{"formula": "Al2O3 (at 500 nm, bulk)", "source": "experimental", "refractive index": 1.8}
{"formula": "Gd3Ga5O12 (Nd-doped)", "source": "experimental", "refractive index": 1.9}
{"formula": "Ca3Mg(SiO4)2 (at 589 nm, least principal value)", "source": "experimental", "refractive index": 1.7}
{"formula": "C (amorphous, film, a-C, dc magnetron sputtered at 10 W)", "source": "experimental", "refractive index": 2.3}
{"formula": "Se (amorphous)", "source": "experimental", "refractive index": 2.5}
{"formula": "C (Fd-3m, at 10600 nm, diamond)", "source": "experimental", "refractive index": 2.4}
{"formula": "NaNO2 (Imm2, at 589 nm, orthorhombic, greatest principal value)", "source": "experimental", "refractive index": 1.6}
{"formula": "BaTiO3 (at 600 nm, along c, 298 K)", "source": "experimental", "refractive index": 2.4}
{"formula": "CsTb(SO4)2(H2O)4 (P21/c, at 665 nm, middle principal value)", "source": "experimental", "refractive index": 1.5}
{"formula": "C (Fd-3m, diamond)", "source": "experimental", "refractive index": 2.4}
{"formula": "NiSeO4(H2O)6 (at 589 nm, along c, 298 K)", "source": "experimental", "refractive index": 1.5}
{"formula": "CaCO3 (R-3c, calcite, ordinary ray, visible light, in the basal plane)", "source": "experimental", "refractive index": 1.6}
{"formula": "Ge25Se65Te10 (amorphous, at 1500 nm)", "source": "experimental", "refractive index": 2.5}
{"formula": "TiO2 (P42/mnm, at 589 nm, rutile, in the basal plane)", "source": "experimental", "refractive index": 2.6}
{"formula": "AlPO4(H2O)2 (at 589 nm, least principal value)", "source": "experimental", "refractive index": 1.6}
{"formula": "Ba3(BO3)2 (at 589 nm, least principal value)", "source": "experimental", "refractive index": 1.8}